Experiments find that CaF2 (fluorite) has a melting point of 1418 °C.